compound, source, refractive index
"ZnCl2 (I-42d, at 589 nm, α, greatest principal value)", experimental, 1.7
"Al (film, at 400 nm, evaporated)", experimental, 0.4
"KAlSi3O8 (orthoclase, average index)", experimental, 1.5
"CuCl (at 589 nm, nantokite)", experimental, 2